Laboratory data

- Mn5(AsO3OH)2(AsO4)2(H2O)10 (geigerite, given as specific gravity): density (experimental) 3.05 g/cm³
- Mg1.8Fe0.2SiO4 (olivine, 1500 K): density (experimental) 3.212 g/cm³